Laboratory data

K2Se (cubic) | measured | formation enthalpy -375 kJ/mol